KFe7(OH)7(PO4)5(H2O)8 (at 589 nm, middle principal value) was studied experimentally, and its refractive index equals 1.785.